Experimental results

[measured] SiC (P63mc, film, 6H, maximum field at avalanche breakdown of epitaxial p-n junction, n-type about 4e17 cm-3, along c, 300 K): breakdown field = 3 MV/cm
[measured] SiC (F-43m, 3C): breakdown field = 1.54 MV/cm
[measured] SiO2 (amorphous, film, thin film, best achievable): breakdown field = 10 MV/cm
[measured] TiO2 (film, atomic layer epitaxy, propagating breakdown): breakdown field = 0.2 MV/cm
[measured] InP (F-43m, zincblende, doping dependent, 300 K): breakdown field = 0.4 MV/cm
[measured] NaCl (0.8:8000 us impulses, silver cathode, polished, annealed, mean, 293 K): breakdown field = 0.98 MV/cm
[measured] BeO (before irradiation): breakdown field = 0.25 MV/cm
[measured] ThO2 (thorianite): breakdown field = 0.05 MV/cm